In the laboratory, Th0.977Ca0.023O1.977 (ceramic, ThO2 + 0.5 wt% CaO, sintered, 373 K) shows a shear modulus of 92.3 GPa.
In the laboratory, Mo shows a shear modulus of 117.2 GPa.
According to lab measurements, B4C (isotropic average) has a shear modulus of 171 GPa.
According to lab measurements, BaSO4 (barite, T13, axes 1 and 3, along ac) has a shear modulus of 28.7 GPa.